Task: give the experimental result for Zn4Si2O7(OH)2(H2O) (at 589 nm, hemimorphite, mean refractive index).
Answer: refractive index 1.62

Task: give the experimental result for Al (film, at 436 nm, 10 nm thick film).
Answer: refractive index 0.58

Q: What refractive index has been measured for NaCl (at 589 nm)?
A: 1.53.

Q: What refractive index has been measured for BaTiO3 (ferroelectric perovskite, ordinary index, in the basal plane)?
A: 2.39.

Task: give the experimental result for TaSi2 (P6222, at 12398 nm, C40, along c).
Answer: refractive index 10.928

Task: give the experimental result for K2Mg5Fe3Al(SO4)12(H2O)18 (Fd-3c, at 589 nm, magnesiovoltaite, natural, minor Mn, Zn and Na; anomalously anisotropic, uniaxial, along c).
Answer: refractive index 1.584

Task: give the experimental result for SiO2 (at 1500 nm, quartz, read from a plotted curve, in the basal plane).
Answer: refractive index 1.528

Task: give the experimental result for K2(UO2)2(VO4)2(H2O)3 (P21/c, at 589 nm, carnotite, middle principal value).
Answer: refractive index 1.92

Task: give the experimental result for KCaAl3Si3O12(H2O)5 (at 589 nm, willhendersonite, natural, from Terni, least principal value).
Answer: refractive index 1.507

Task: give the experimental result for Na2BaMnTiB2Si6O20 (at 589 nm, tienshanite).
Answer: refractive index 1.666

Q: What refractive index has been measured for Al2SiO5 (at 589 nm, andalusite, middle principal value)?
A: 1.638.

Task: give the experimental result for LiNbO3 (at 532 nm, in the basal plane).
Answer: refractive index 2.323